Experimental results

Au (Fm-3m, fcc, for Au-Au, 298 K) was studied experimentally, and its bond length equals 2.878 Å.

As measured, TiF3 (for Ti-F) is found to have a bond length of 1.97 Å.